Values from experiment

composition, source, refractive index
"CdSe (at 1529.5 nm, hexagonal, in the basal plane)", experimental, 2.4861